Measured properties

compound & method & saturation magnetisation [T] \\
\hline
Fe4N (film, 163 nm epitaxial film on MgO(100), 298 K) & experiment & 1.484 \\